Reported measurements

Measurements on Cu (conductivity, pure, 293 K) yield a resistivity of 1.7 μΩ cm.
Measurements on W (film, CVD film 60-200 nm thick, annealed up to 1000 °C) yield a resistivity of 8 μΩ cm.